Reported measurements

[experimental] MgZn2 (ε): formation enthalpy = -32.7 kJ/mol
[experimental] LiBO2(H2O)2: formation enthalpy = -1627.5 kJ/mol
[experimental] Na2BeCl4 (298 K): formation enthalpy = -1324.2 kJ/mol
[experimental] Ca2SiO4 (γ, 298.15 K): formation enthalpy = -2253 kJ/mol